Values from experiment

| formula | Néel temperature [K], measured |
|---|---|
| In2Cu2O5 (Pna21, powder, 1% Er probe added) | 29 |
| Ca3CrN3 | 240 |
| ErAs (bulk) | 3.5 |
| Ni3B7O13I | 120 |
| Fe2O3 (amorphous, film, sputtered) | 100 |
| TlNiCl3 (P63/mmc, hexagonal) | 13 |
| USb2 | 206 |
| TbFeO3 (Tb ordering, N3) | 3.1 |
| FeBr2 (approximate) | 14 |
| MnS (alabandine) | 154 |
| PrOs4As12 (Im-3, filled skutterudite) | 2.3 |
| GdBa2Cu3O7 (Gd sublattice ordering, for Gd) | 2.2 |
| Mn2N (P-3m1, CdI2 type) | 301 |
| Tb0.91Y0.09Sb | 13.4 |
| MnTiO3 (R-3, ilmenite) | 63.6 |
| SmFeO3 (orthorhombic, canted antiferromagnet, Fe spins) | 670 |